Experiments find that Te (hexagonal, E'' LO mode) has a highest zone-centre phonon of 4.26 THz.